Experimental results

formula, source, refractive index
"BaAl2Si3O10(H2O)4 (at 671 nm, edingtonite, least principal value)", experimental, 1.5353
"LiGaO2 (at 500 nm, least principal value)", experimental, 1.7477
"CaAl2Si4O12(H2O)4 (at 589 nm, laumontite, single mean value for anisotropic crystal)", experimental, 1.52
"Fe2(SO4)3(H2O)9 (R-3, at 589 nm, paracoquimbite, along c)", experimental, 1.555
"FeSn(OH)6 (Pn-3m, at 589 nm, natanite)", experimental, 1.755
"SiO2 (at 589 nm, quartz, single value)", experimental, 1.55
"(NH4)2TiO(SO4)2 (at 589 nm, α, greatest principal value)", experimental, 1.707
"Ca6Al2(SO4)3(OH)12(H2O)26 (at 589 nm, ettringite, along c)", experimental, 1.458
SrS2O6(H2O)4 (along c), experimental, 1.528
"Al(OH)3 (P-31m, at 589 nm, bayerite, average index)", experimental, 1.583
KI (at 589 nm), experimental, 1.6634
"LaF3 (at 404.65 nm, hexagonal, along c)", experimental, 1.6118